Experimental results

CaMgSi2O6 (diopside (clinopyroxene), mean of 6 bonds, M1 site, for Mg-O) by measurement -> bond length 2.1 Å
SiC (for Si-C) by measurement -> bond length 1.9 Å